Measured properties

Fe (Im-3m, bcc, for C, 293 K) | lab-measured | diffusion coefficient 2e-17 cm²/s